Laboratory data

In the laboratory, Sn (white, tetragonal, 77 K) shows a resistivity of 2.1 μΩ cm.